{"formula": "Yb2BaZnO5 (ceramic, at microwave frequency)", "source": "lab-measured", "static permittivity": 12.3}
{"formula": "TiO2 (I41/amd, anatase)", "source": "lab-measured", "static permittivity": 37}
{"formula": "Ba4Sm9.333Ti18O54 (ceramic, microwave frequency)", "source": "lab-measured", "static permittivity": 79.6}
{"formula": "Ba3.75Nd9.5Ti18O54 (Pnma, ceramic, at 3 GHz)", "source": "lab-measured", "static permittivity": 80}
{"formula": "Sr(Ho0.5Ta0.5)O3 (ceramic, perovskite, microwave frequency)", "source": "lab-measured", "static permittivity": 28}
{"formula": "Sr6Nb4TiO18 (ceramic, microwave frequency)", "source": "lab-measured", "static permittivity": 46.2}
{"formula": "Mg2TiO4 (Fd-3m, ceramic, spinel, at microwave frequency)", "source": "lab-measured", "static permittivity": 14.51}
{"formula": "PrBa2Cu3O7 (approximate value)", "source": "lab-measured", "static permittivity": 80}
{"formula": "Sm2O3 (polycrystal, 298 K)", "source": "lab-measured", "static permittivity": 18.4}
{"formula": "Mg2SiO4 (ceramic, forsterite)", "source": "lab-measured", "static permittivity": 7}
{"formula": "PbSO4 (anglesite, along b)", "source": "lab-measured", "static permittivity": 54.6}
{"formula": "ZnSe", "source": "lab-measured", "static permittivity": 8.7}
{"formula": "Al2O3 (R-3c, α (sapphire), at 1 MHz, in the basal plane, 298 K)", "source": "lab-measured", "static permittivity": 9.34}
{"formula": "CaCO3 (aragonite, field along vibration direction of greatest refractive index, greatest principal value)", "source": "lab-measured", "static permittivity": 7.7}
{"formula": "La3Ga5SiO14 (langasite, along c)", "source": "lab-measured", "static permittivity": 49.41}
{"formula": "Al2O3 (ceramic, at 1 MHz, commercial substrate, density 3.8 g/cm3, 298 K)", "source": "lab-measured", "static permittivity": 8.5}